Experimental results

| composition | thermal conductivity [W/(m K)], measured |
|---|---|
| MgF2 (293 K) | 15 |
| SiO2 (amorphous, fused quartz) | 1.4 |
| YAlO3 (perovskite, undoped, along a, 298 K) | 12 |
| U0.10Th0.90O2 (1000 K) | 3.8 |
| Al2O3 (ceramic) | 16 |
| Pt | 70 |
| Nb (Im-3m, bcc, 99.95% pure, 273 K) | 52 |
| Al2O3 (ceramic, 99.6% alumina, grain size below 1.0 um, 373 K) | 27 |
| GaSb | 44 |
| Al2O3 (ceramic, 99.5% pure, average of commercial products, 298 K) | 29 |
| ZrO2 (film, 293 K) | 1.9 |
| Si0.7Ge0.3 (approximate, 298 K) | 5 |
| Cu (polycrystal, 99.99% oxygen-free copper, as-manufactured rod, 293 K) | 393 |
| KCl (solidified from melt, 83 K) | 40 |
| Bi2Te3 (303 K) | 3.6 |
| Cu (oxygen-free copper TU1) | 390 |
| Ti (99.0% purity, 298 K) | 18 |
| SiO2 (amorphous, vitreous silica, 100 K) | 0.67 |
| C (Fd-3m, diamond, type IIb, 300 K) | 1300 |
| V | 32 |
| PbTiO3 | 3.2 |
| TiC0.76 (approximate value, 293 K) | 7 |
| Zr2Al | 10 |
| HfN0.92 (ceramic, 1073 K) | 22 |
| UAl3 (material prepared by melting) | 8.4 |
| LiF | 12 |
| NaCl (solidified from melt, 83 K) | 34 |
| BeO (1000 K) | 47 |
| Ba8Ga16Sn30 (type VIII clathrate, n-type, 100 K) | 1.1 |
| Fe (Armco iron, 293.15 K) | 73 |
| Al2O3 (R-3c, ceramic, corundum, sintered, density 3.8-3.9 g/cm3) | 20 |
| Mg (sand cast) | 159 |